{"formula": "Au (chemical diffusion, 0-8.77 at% Ag, for Ag, 1079 to 1290 K)", "source": "measured", "diffusion prefactor D0 [cm²/s]": 0.0242}
{"formula": "Ti (Im-3m, β (bcc), for N)", "source": "measured", "diffusion prefactor D0 [cm²/s]": 0.035}
{"formula": "Ni0.947W0.053 (polycrystal, for Ni, 1369 to 1668 K)", "source": "measured", "diffusion prefactor D0 [cm²/s]": 58}
{"formula": "Mg2SiO4 (forsterite, Co-Mg interdiffusion, low-temperature regime, for Co, along c, 1423 to 1573 K)", "source": "measured", "diffusion prefactor D0 [cm²/s]": 2e-05}
{"formula": "Cr0.295Ni0.705 (polycrystal, for Fe, 1286 to 1536 K)", "source": "measured", "diffusion prefactor D0 [cm²/s]": 1.475}
{"formula": "Pb (0.12 at% Ag, for Ag, 493 to 558 K)", "source": "measured", "diffusion prefactor D0 [cm²/s]": 0.074}
{"formula": "Si (negative-defect term, proportional to n/ni, for P)", "source": "measured", "diffusion prefactor D0 [cm²/s]": 4.44}
{"formula": "Al (interdiffusion, 0 to about 2 at.% Cu, for Cu, 775 to 811 K)", "source": "measured", "diffusion prefactor D0 [cm²/s]": 0.18}
{"formula": "Si (for H)", "source": "measured", "diffusion prefactor D0 [cm²/s]": 0.01}
{"formula": "TiC (Fm-3m, rock-salt, for Nb, 2208 to 2443 K)", "source": "measured", "diffusion prefactor D0 [cm²/s]": 2.4}
{"formula": "AgMg (β, for Mg)", "source": "measured", "diffusion prefactor D0 [cm²/s]": 0.051}
{"formula": "Cu (for Cu)", "source": "measured", "diffusion prefactor D0 [cm²/s]": 0.31}
{"formula": "SiO2 (amorphous, for P)", "source": "measured", "diffusion prefactor D0 [cm²/s]": 5.3e-08}
{"formula": "GaAs (average D, for Zn)", "source": "measured", "diffusion prefactor D0 [cm²/s]": 3e-07}
{"formula": "Pr (Im-3m, polycrystal, bcc, for Ag, 1073 to 1193 K)", "source": "measured", "diffusion prefactor D0 [cm²/s]": 0.032}
{"formula": "Ti (Im-3m, β, below about 1200 C, for Fe)", "source": "measured", "diffusion prefactor D0 [cm²/s]": 0.008}